Measured properties

As measured, Al2TiO5 (Cmcm, pseudobrookite) is found to have a density of 3.702 g/cm³. VN0.4 (hexagonal) was studied experimentally, and its density equals 5.98 g/cm³. As measured, Mg7Fe4O13(H2O)10 (muskoxite, natural mineral) is found to have a density of 3.2 g/cm³. As measured, Fe (polycrystal, Armco iron, 275 um grains) is found to have a density of 7.88 g/cm³. As measured, Ca3Al2(SiO4)3 (garnet (hessonite)) is found to have a density of 3.65 g/cm³. Cs2BaBr4 (Eu-doped) was studied experimentally, and its density equals 4.4 g/cm³. As measured, TiNi (shape-memory alloy) is found to have a density of 6.5 g/cm³. KCl0.613Br0.387 (298 K) was studied experimentally, and its density equals 2.3 g/cm³.